As measured, Mg (ordinary temperatures) is found to have a heat capacity of 25.6 J/(mol K).
As measured, La (293 K) is found to have a heat capacity of 25.6 J/(mol K).
As measured, Li (293 K) is found to have a heat capacity of 23.03 J/(mol K).
As measured, B4C (298 K) is found to have a heat capacity of 55.25 J/(mol K).
As measured, SiO2 (α-tridymite) is found to have a heat capacity of 44.6 J/(mol K).
As measured, Al2SiO5 (P-1, kyanite, 298 K) is found to have a heat capacity of 121.8 J/(mol K).
As measured, La (double hexagonal close packed) is found to have a heat capacity of 27.1 J/(mol K).
PbWO4 (298 K) was studied experimentally, and its heat capacity equals 119.9 J/(mol K).
As measured, LiNO3(H2O)3 (solid) is found to have a heat capacity of 258 J/(mol K).
As measured, Mn3O4 (I41/amd, hausmannite, 298 K) is found to have a heat capacity of 139.42 J/(mol K).
As measured, B (crystalline, 293 to 373 K) is found to have a heat capacity of 13.1 J/(mol K).
CeO2 (298 K) was studied experimentally, and its heat capacity equals 63.23 J/(mol K).
Gd3Sc2Ga3O12 (Nd,Cr-codoped) was studied experimentally, and its heat capacity equals 388 J/(mol K).
As measured, Zn (cast, 298 K) is found to have a heat capacity of 25.5 J/(mol K).
Fe2O3 (297 K) was studied experimentally, and its heat capacity equals 106.9 J/(mol K).
MnO (manganosite, 298 K) was studied experimentally, and its heat capacity equals 45.44 J/(mol K).
Al2O3 (corundum, mean over 0 to 100 C, 273 to 373 K) was studied experimentally, and its heat capacity equals 84.5 J/(mol K).
As measured, Cu2O (mean over 0-100 C, 273 to 373 K) is found to have a heat capacity of 66.6 J/(mol K).
U (mean over the range, 273 to 373 K) was studied experimentally, and its heat capacity equals 28.6 J/(mol K).
As measured, Mn2SiO4 (Pnma, tephroite, 298 K) is found to have a heat capacity of 129.87 J/(mol K).
As measured, TaB2 (298.15 K) is found to have a heat capacity of 48.12 J/(mol K).
CaF2 (fluorite, 298 K) was studied experimentally, and its heat capacity equals 72 J/(mol K).
As measured, Zr (hexagonal, 298 K) is found to have a heat capacity of 25.2 J/(mol K).
As measured, Fe0.65Ni0.35 (Fm-3m, fcc, 298 K) is found to have a heat capacity of 29 J/(mol K).
CeO2 (298 K) was studied experimentally, and its heat capacity equals 61.5 J/(mol K).
As measured, Ti (approximate value, temperature nominal, 273 K) is found to have a heat capacity of 25.8 J/(mol K).
As measured, Na2B4O7 (amorphous, vitreous, annealed, 300 K) is found to have a heat capacity of 186.5 J/(mol K).
As measured, S7NH (298 K) is found to have a heat capacity of 196 J/(mol K).
Ca3Al2O6 (298 K) was studied experimentally, and its heat capacity equals 209.8 J/(mol K).
As measured, Ni (Fm-3m, fcc, 298 K) is found to have a heat capacity of 26.1 J/(mol K).
AuMg2 (mean over 17-100 C, 290 to 373 K) was studied experimentally, and its heat capacity equals 73.8 J/(mol K).
As measured, MnO (Fm-3m, manganosite, 300 K) is found to have a heat capacity of 43 J/(mol K).